Q: What unit cell has been measured for K3Ga3(Ge4.95Si2.05)Se20 (monoclinic)?
A: a = 7.01 Å, b = 38.928 Å, c = 6.959 Å.

Q: What unit cell has been measured for Pb (cF4, 298 K)?
A: a = 4.95 Å.

Task: give the experimental result for AuPb2BiTe2S3 (buckhornite, setting with a and c interchanged).
Answer: unit cell a = 9.374 Å, b = 12.326 Å, c = 4.073 Å

Task: give the experimental result for UGeS (tetragonal).
Answer: unit cell c = 8.323 Å

Q: What unit cell has been measured for BaS?
A: a = 6.384 Å.

Q: What unit cell has been measured for Na2SeO4 (thenardite type)?
A: a = 6.1 Å, b = 10.166 Å, c = 12.558 Å.

Q: What unit cell has been measured for BaMnF4 (orthorhombic, setting A2_1am, 298 K)?
A: a = 5.984 Å, b = 15.098 Å, c = 4.222 Å.

Q: What unit cell has been measured for Fe2TiO4 (Fd-3m, ulvöspinel)?
A: a = 8.54 Å.

Q: What unit cell has been measured for LiZn (cubic)?
A: a = 6.221 Å.

Task: give the experimental result for PrH2 (Fm-3m, CaF2 type).
Answer: unit cell a = 5.515 Å

Q: What unit cell has been measured for ScO(OH) (orthorhombic, InO(OH) type)?
A: a = 5.15 Å, b = 4.6 Å, c = 3.197 Å.

Q: What unit cell has been measured for Nb3Sn (Pm-3n, Cr3Si type, 75.1 at.% Nb)?
A: a = 5.289 Å.

Q: What unit cell has been measured for WC (film, face-centred cubic, metastable, in rapidly cooled sprayed WC-W2C layers)?
A: a = 4.23 Å.

Task: give the experimental result for ZrO2 (Fm-3m, fluorite).
Answer: unit cell a = 5.1 Å

Q: What unit cell has been measured for Fe0.8Cr1.2Nb (P63/mmc, powder, C14)?
A: a = 4.879 Å, c = 7.982 Å.

Q: What unit cell has been measured for Ba0.6K0.4BiO3 (polycrystal, cubic perovskite)?
A: a = 4.285 Å.

Q: What unit cell has been measured for Mg4ON2 (6H)?
A: a = 3.549 Å, c = 15.991 Å.

Task: give the experimental result for CeOs4P12 (Im-3, skutterudite).
Answer: unit cell a = 8.075 Å

Q: What unit cell has been measured for Co (powder, α, in reaction product mixture, 300 C synthesis)?
A: a = 2.504 Å, c = 4.073 Å.

Task: give the experimental result for Nb3Si (P42/n, Ti3P type).
Answer: unit cell a = 10.224 Å, c = 5.189 Å

Q: What unit cell has been measured for RbCaF3 (Pm-3m, cubic perovskite)?
A: a = 4.455 Å.

Q: What unit cell has been measured for SiO2 (β-cristobalite)?
A: a = 7.138 Å.

Q: What unit cell has been measured for InBi (P4/nmm, tetragonal PbO (B10) type)?
A: c = 4.781 Å.

Task: give the experimental result for Os2B5 (hexagonal).
Answer: unit cell a = 2.91 Å, c = 12.91 Å